When NaBr (cubic, 298 K) is measured, the elastic constant C44 is 9.96 GPa.
When (ZrO2)0.8212(Y2O3)0.1788 (cubic, 293 K) is measured, the elastic constant C44 is 69.1 GPa.
When MnO (above Neel temperature + 20 K) is measured, the elastic constant C44 is 68 GPa.
Researchers measured ZnSe (F-43m, sphalerite) and found that its elastic constant C44 is 39.6 GPa.
When GaN (P63mc, wurtzite) is measured, the elastic constant C44 is 105 GPa.
Researchers measured AlAs (F-43m, zinc blende, 77 K) and found that its elastic constant C44 is 59.9 GPa.
When Na2Al2Si3O10(H2O)2 (natrolite, 298 K) is measured, the elastic constant C44 is 19.7 GPa.
Researchers measured GaP (293 K) and found that its elastic constant C44 is 71.6 GPa.
Researchers measured AlSb (F-43m, sphalerite, 300 K) and found that its elastic constant C44 is 41.55 GPa.
Researchers measured MgAl2O4 and found that its elastic constant C44 is 154 GPa.
When Pd (Fm-3m, fcc) is measured, the elastic constant C44 is 70.8 GPa.
When CaO (lime, 298 K) is measured, the elastic constant C44 is 80.6 GPa.
When LiCl (Fm-3m, NaCl type, 299 K) is measured, the elastic constant C44 is 24.89 GPa.
Researchers measured Pd (Fm-3m, fcc) and found that its elastic constant C44 is 71.6 GPa.
When TiO2 (tetragonal 4/mmm) is measured, the elastic constant C44 is 125 GPa.
When Si (Fd-3m, A4, adiabatic, 298 K) is measured, the elastic constant C44 is 79.63 GPa.
Researchers measured V (bcc) and found that its elastic constant C44 is 43 GPa.
Researchers measured Co (hexagonal, 293 K) and found that its elastic constant C44 is 75.5 GPa.
When KBr (773 K) is measured, the elastic constant C44 is 4.42 GPa.
When Si (Fd-3m, diamond, 1477 K) is measured, the elastic constant C44 is 70 GPa.
When Zr (P63/mmc, hcp, 298 K) is measured, the elastic constant C44 is 32.14 GPa.
When KBr (adiabatic, 298 K) is measured, the elastic constant C44 is 5.4 GPa.
Researchers measured NiS (paramagnetic metal phase, above the first-order transition) and found that its elastic constant C44 is 24 GPa.
When Mo (298 K) is measured, the elastic constant C44 is 111 GPa.